## Sb (4d3/2, for Sb)
Experimental results
core-level binding energy: 33.44 eV

## LaFeO3 (powder, 2p3/2, discharged electrode, for Fe)
Experimental results
core-level binding energy: 710.8 eV